Measured properties

Tl (ideal, residual resistivity subtracted, 150 K) by measurement -> resistivity 7.5 μΩ cm
W (293 K) by measurement -> resistivity 6 μΩ cm
Mo (273 K) by measurement -> resistivity 5.14 μΩ cm
Cs (polycrystal, 273.2 K) by measurement -> resistivity 18.8 μΩ cm
W (1200 K) by measurement -> resistivity 30.6 μΩ cm
Zr (P63/mmc, hcp, 200 K) by measurement -> resistivity 26.8 μΩ cm
In (conductivity, 273 K) by measurement -> resistivity 8.33 μΩ cm
UGe3 (Pm-3m, AuCu3 type, 300 K) by measurement -> resistivity 30 μΩ cm